Experimental results

formula & method & piezoelectric coefficient d33 [pC/N] \\
\hline
Ba0.8Pb0.12Ca0.08TiO3 (ceramic, poled) & experiment & 60 \\
GaN (polycrystal, on Si substrate) & experiment & 2.6 \\
Na0.4655K0.4655Li0.019Ca0.05Nb0.76Ta0.19Zr0.05O3 (ceramic, poled ceramic with 2 per mille MnO2 added) & experiment & 320 \\
PbZr0.51Ti0.49O3 (ceramic, tetragonal perovskite, hot-pressed at 1200 C, 1700 psi, 2 h; density 7.63 g/cm3, 298 K) & experiment & 197 \\